CuFe2S3 (Pnma, cubanite, two of 4 bonds, for Cu-S) was studied experimentally, and its bond length equals 2.33 Å.
As measured, H2O (ice IX, average hydrogen-bond length, for O-O, 110 K) is found to have a bond length of 2.77 Å.
As measured, FeTiO3 (R-3, ilmenite, shorter of two distances, for Ti-O) is found to have a bond length of 1.874 Å.
As measured, SrPb3 (tetragonally distorted Cu3Au type, shorter of two Pb-Pb distances, for Pb-Pb) is found to have a bond length of 3.511 Å.
As measured, MnPS3 (one of three inequivalent bond pairs in MS6 octahedron, for Mn-S) is found to have a bond length of 2.627 Å.
As measured, Lu (for Lu-Lu) is found to have a bond length of 3.44 Å.
As measured, VO2 (distorted rutile, short distance in alternating V-V pairs, for V-V, 298 K) is found to have a bond length of 2.62 Å.
Ga2S3 (β, defect ZnS type, for Ga-S) was studied experimentally, and its bond length equals 2.258 Å.
As measured, Pr2Si2O7 (RE Di G, mean over 8-coordinated Pr site, second site, for Pr-O) is found to have a bond length of 2.51 Å.
RbN3 (I4/mcm, within azide group, for N-N) was studied experimentally, and its bond length equals 1.17 Å.
As measured, InP (for In-P) is found to have a bond length of 2.541 Å.
As measured, CuFe2F8(H2O)2 (C2/c, mean of six Fe-F bonds, for Fe-F) is found to have a bond length of 1.921 Å.
As measured, S3N2Cl2 (P21, N1-S2 bond in ring cation, for S-N) is found to have a bond length of 1.581 Å.
LaMnO3 (mean of the Mn-O bonds, for Mn-O) was studied experimentally, and its bond length equals 2 Å.
As measured, KHSeO4 (O coordinated by 2 metals only, for Se-O) is found to have a bond length of 1.593 Å.
As measured, KRh2As2 (I4/mmm, ThCr2Si2 type, for Rh-As) is found to have a bond length of 2.42 Å.
As measured, Ti2O3 (R-3c, corundum type, for Ti-O) is found to have a bond length of 2.01 Å.
SnS2 (CdI2 type, for Sn-S) was studied experimentally, and its bond length equals 2.55 Å.
As measured, SiO2 (C2/c, coesite, Si2 site, mean over SiO4 tetrahedron, for Si-O) is found to have a bond length of 1.614 Å.
As measured, FeF3 (R-3c, rhombohedral, for Fe-F, 300 K) is found to have a bond length of 1.923 Å.
As measured, GdCo2 (Laves phase, for Gd-Gd) is found to have a bond length of 3.14 Å.
SiO2 (P3121, α-quartz, longer of two Si-O bonds, for Si-O) was studied experimentally, and its bond length equals 1.617 Å.
As measured, NiP3 (Im-3, skutterudite, shorter edge of pnicogen ring, for P-P) is found to have a bond length of 2.216 Å.
Cu (atomic spacing in (100) surface, for Cu-Cu) was studied experimentally, and its bond length equals 2.55 Å.
BaNaPO4 (glaserite type, mean of the P-O bonds other than the fourth, for P-O) was studied experimentally, and its bond length equals 1.538 Å.
As measured, Cs2ZrCl6 (cubic, for Zr-Cl) is found to have a bond length of 2.45 Å.
As measured, NaH (for Na-H) is found to have a bond length of 2.45 Å.
As measured, NiTe (P63/mmc, NiAs type, for Ni-Te) is found to have a bond length of 2.64 Å.
TlBr (Pm-3m, CsCl structure, for Tl-Br) was studied experimentally, and its bond length equals 3.44 Å.
NiO (Fm-3m, NaCl type (B1), for Ni-O) was studied experimentally, and its bond length equals 2.088 Å.
As measured, Nd2WO6 (C2/c, monoclinic, scheelite-related, shortest of several, for Nd-O) is found to have a bond length of 2.22 Å.
As measured, PuO (Fm-3m, NaCl type (B1), for Pu-O) is found to have a bond length of 2.48 Å.